Measured properties

Experiment gives AgInS2 (I-42d, chalcopyrite, 300 K) a band gap of 1.9 eV.
Experiments find that GaSb (F-43m, zincblende) has a band gap of 0.8 eV.